## Ho(Rh0.75Ir0.25)4B4 (inferred from anomaly shape)
Lab-measured results
magnetic order: antiferromagnetic

## Nd(Co0.67Fe0.33)9Si2 (I41/amd, polycrystal, BaCd11-derived tetragonal)
Lab-measured results
magnetic order: ferromagnetic

## FeBO3 (R-3c, calcite type, canted, weak ferromagnetism)
Lab-measured results
magnetic order: antiferromagnetic

## NiO (type 2 ordering)
Lab-measured results
magnetic order: antiferromagnetic

## LaMnO3 (undoped, insulating)
Lab-measured results
magnetic order: antiferromagnetic

## MnO2 (tetragonal, rutile-related)
Lab-measured results
magnetic order: antiferromagnetic

## GdRhSi (Pnma, TiNiSi type)
Lab-measured results
magnetic order: ferromagnetic

## Fe3O4 (magnetite, bulk)
Lab-measured results
magnetic order: ferrimagnetic

## PuH2.62
Lab-measured results
magnetic order: ferromagnetic

## Sm2Co7B3
Lab-measured results
magnetic order: ferromagnetic

## CrI3 (A-type, even-layer thin flakes)
Lab-measured results
magnetic order: antiferromagnetic

## K2Mn3(OH)2(VO4)2 (C2/m)
Lab-measured results
magnetic order: antiferromagnetic

## FeRh (Pm-3m, bcc, CsCl type, becomes ferromagnetic above 338 K)
Lab-measured results
magnetic order: antiferromagnetic

## K1.5Rb0.5AgF4 (layered perovskite)
Lab-measured results
magnetic order: ferromagnetic

## LaVO3 (powder, perovskite, canted, below 138 K)
Lab-measured results
magnetic order: antiferromagnetic

## DyFeO3 (weakly ferromagnetic above about 40 K)
Lab-measured results
magnetic order: antiferromagnetic

## ThMn2Ge2 (I4/mmm, tetragonal)
Lab-measured results
magnetic order: antiferromagnetic

## LaMn3V4O12 (cubic AA'3B4O12 perovskite)
Lab-measured results
magnetic order: antiferromagnetic

## ErPd2Sn
Lab-measured results
magnetic order: antiferromagnetic

## HoAsO4 (I41/amd, zircon)
Lab-measured results
magnetic order: antiferromagnetic

## GdIr2Si2
Lab-measured results
magnetic order: antiferromagnetic

## DyMn2O5 (Pbam, incommensurate, Dy also ordered below 6.5 K)
Lab-measured results
magnetic order: antiferromagnetic

## NdNiC2 (orthorhombic)
Lab-measured results
magnetic order: antiferromagnetic

## Er2Mn2O7 (P2/m, polycrystal, monoclinic)
Lab-measured results
magnetic order: antiferromagnetic

## GdGa2
Lab-measured results
magnetic order: antiferromagnetic

## FeBe2 (P63/mmc, hexagonal MgZn2 type)
Lab-measured results
magnetic order: ferromagnetic

## BaFe2As2 (collinear (stripe) order, wavevector (0,1)pi)
Lab-measured results
magnetic order: antiferromagnetic

## Rb2Co0.5Ni0.5F4
Lab-measured results
magnetic order: antiferromagnetic

## YBa2Cu3O6 (for Cu)
Lab-measured results
magnetic order: antiferromagnetic

## NdFeSi (P4/nmm, PbFCl type)
Lab-measured results
magnetic order: ferromagnetic

## TmMnO3 (orthorhombic, collinear E-type)
Lab-measured results
magnetic order: antiferromagnetic

## Cr2O5
Lab-measured results
magnetic order: antiferromagnetic